Measured properties

composition	bond length (lab-measured) [Å]
Pb3Fe2WO9 (ceramic, local rhombohedral model, 2 of 6 W-O bonds, shortest, for W-O, 120 K)	1.87
AlB2 (P6/mmm, AlB2 type, for B-B)	1.75
SrCuO2 (infinite-layer, high-pressure phase retained at atmospheric pressure, for Cu-O, 298 K)	1.965
Mn1.5Fe0.5PO4(OH) (P21/c, triploidite, shortest bond at P(3) site, P(3)-O(16), for P-O)	1.513
Au3Sb4Y3 (I-43d, for Au-Sb)	2.77
Mg28Ge10O48 (Pbam, Ge(2)-O(3), tetrahedral Ge, for Ge-O)	1.776
CePt4Ge12 (Im-3, filled skutterudite, for Ce-Ge)	3.3207
SiO2 (amorphous, vitreous silica, for Si-O)	1.6
ReO3 (mean cation-oxygen distance, for Re-O)	1.87
RuSe2 (Pa-3, pyrite type, for Ru-Se)	2.48
Al3Zr4 (Al3Zr4 type (hP7), for Zr-Zr)	2.695
Al3Ge2NiY3 (P-62m, ordered Fe2P-type variant, for Ni-Al)	2.608
Th (for Th-Th, 298 K)	3.6
K2SeO4 (Pnma, phase II, orthorhombic Pnam, Se-O(3), corrected for thermal vibration, for Se-O)	1.648
MnP4 (P-1, 6L triclinic, metal-metal distance, one of two distinct (2x), for Mn-Mn)	2.923
Yb2Si2O7 (RE Di C, mean over 6-coordinated Yb site, for Yb-O)	2.24
NdFeO3 (Pnma, shortest rare earth-O distance, for Nd-O)	2.343
Pb4Fe3O8Cl (P4/mmm, hematophanite, Fe(2) octahedral site, shortest, for Fe-O)	1.95
RuO2 (P42/mnm, rutile, metal-metal distance along rutile chain, for Ru-Ru)	3.107
SrSi (Cmcm, CrB type (CaSi isotype), shortest Sr-Si distance, for Sr-Si)	3.26
KAu(CN)4(H2O) (water, second H, for O-H)	0.88
MnO2 (β, for Mn-O)	1.87
Xe (Fm-3m, fcc, extrapolated to 0 K, for Xe-Xe, 0 K)	4.35
Ca3Co1.8Bi0.2O6 (R-3c, polycrystal, K4CdCl6 type, intra-chain Co1-Co2 distance, for Co-Co, 298 K)	2.598